Ba2SnSe3F2 and Li2ZnSnS4 have bandgaps of 2.49 and 2.87 eV, respectively.